Experimental results

composition, source, Seebeck coefficient [μV/K]
ZrB2 (298 K), experimental, -1.2
"SnSe0.87S0.1I0.03 (polycrystal, 3.8e+16 carriers per cm³, n-type, parallel to pressing direction, 773 K)", experimental, -624.5